According to lab measurements, Fe14La2B has a Curie temperature of 543 K.
According to lab measurements, SmFeO3 has a Curie temperature of 660 K.
According to lab measurements, EuO (undoped) has a Curie temperature of 69 K.
In the laboratory, Mn0.440Zn0.244Ni0.066Fe2.250O4 (Fd-3m, spinel) shows a Curie temperature of 582 K.
According to lab measurements, UNi0.8Fe0.2AlH2 (hydride, approximate H content) has a Curie temperature of 98 K.
In the laboratory, YFe0.8Mn0.1Al0.1O3 (weak ferromagnet (canted antiferromagnet)) shows a Curie temperature of 512 K.
In the laboratory, EuFe2(As0.7P0.3)2 (Eu sublattice ordering) shows a Curie temperature of 20 K.
In the laboratory, (Pd0.9965Fe0.0035)0.95Mn0.05 (approximate; reentrant spin glass below 3 K) shows a Curie temperature of 9 K.
In the laboratory, Y(Mn0.5Fe0.5)2 shows a Curie temperature of 180 K.
According to lab measurements, Fe0.888Zn0.112 (Im-3m, polycrystal, bcc) has a Curie temperature of 981 K.
In the laboratory, Ni50Mn35.5In14.5 (Fm-3m, polycrystal, L2_1 austenite, as-spun ribbon) shows a Curie temperature of 285 K.
According to lab measurements, BaCo1.65Fe16.35O27 (W-type hexaferrite) has a Curie temperature of 775 K.